Measured properties

| compound | microindentation hardness [kgf/mm²], measured |
|---|---|
| Ti (film, deposited at 400 °C, 298 K) | 200 |
| Ta2N (4.3% N, load 50 g) | 1220 |
| HfSi2 (orthorhombic, 50 gf load) | 930 |
| MoB (50 g load) | 2500 |
| MoB2 | 1380 |
| PtB1.1 | 940 |
| FeAsS (arsenopyrite, natural mineral, mean value) | 1094 |
| NbC (Fm-3m, B1 (rock salt)) | 2000 |
| AgTlTe2 | 140 |
| NbB | 2195 |
| W2C (50 g load, some WC present) | 3000 |
| ZnB22 (β-rhombohedral boron type, 30 g load) | 3510 |
| Ti5Si3 (hexagonal, 100 g load) | 986 |
| NbC (fcc, 50 g load) | 2055 |
| WC | 2080 |
| Cr3Si (A15, 50 g load) | 1000 |
| TaC (120 g load) | 1629 |
| YB6 (load 50 g) | 3264 |
| ZnGeAs2 (I-42d, chalcopyrite) | 700 |
| ZrC0.90 (load 50 g) | 2720 |
| RuB1.1 (approximate composition) | 1409 |
| Mo (film, electrodeposited from fused fluoride bath, columnar) | 187 |